{"formula": "CaMg(CO3)2 (R-3, dolomite, 297 K)", "source": "experimental", "unit cell": "a = 4.81 Å, c = 16 Å"}
{"formula": "Na2(NH4)P3O9 (margarosanite type)", "source": "experimental", "unit cell": "a = 6.92 Å, b = 9.41 Å, c = 7.01 Å"}
{"formula": "Nb3Sn (Pm-3n, A15, cubic phase)", "source": "experimental", "unit cell": "a = 5.29 Å"}
{"formula": "Fe23Ho6H16 (Fm-3m)", "source": "experimental", "unit cell": "a = 12.4 Å"}